Experimental results

Task: give the experimental result for In2O3 (bixbyite, observed optical gap, lower direct transitions forbidden).
Answer: optical gap 3.4 eV

Q: What optical gap has been measured for CdSe (approximate optical threshold, optical absorption, 298 K)?
A: 1.8 eV.

Task: give the experimental result for LiNbO3 (direct, congruent composition).
Answer: optical gap 3.6 eV

Task: give the experimental result for InP (film, 6.1e+18 carriers per cm³, n-type, Se-doped, Burstein-Moss shifted photoluminescence edge, photoluminescence edge, 300 K).
Answer: optical gap 1.36 eV

Task: give the experimental result for ZnO (film, RF magnetron sputtered, optical absorption).
Answer: optical gap 3.2 eV

Task: give the experimental result for Si0.63C0.37 (amorphous, film, hydrogenated, Tauc plot).
Answer: optical gap 2.22 eV

Task: give the experimental result for TiO2 (amorphous, film, arc-deposited, amorphous or nanocrystalline, Tauc plot).
Answer: optical gap 3.23 eV

Q: What optical gap has been measured for Si (amorphous, film, E04, energy where absorption is 10^4 cm-1; CVD film deposited near 600 C, optical absorption)?
A: 1.7 eV.

Task: give the experimental result for Ba0.6Sr0.4TiO3 (Pm-3m, powder, cubic, UV-vis absorption).
Answer: optical gap 3.1 eV

Task: give the experimental result for PbSe (linear extrapolation to 0 K, approximate, 0 K).
Answer: optical gap 0.14 eV

Q: What optical gap has been measured for YBa2Cu3O6 (film, charge-transfer absorption edge, E perpendicular to c, optical transmittance, in the basal plane, 298 K)?
A: 1.5 eV.

Q: What optical gap has been measured for SiO2 (quartz)?
A: 9.0 eV.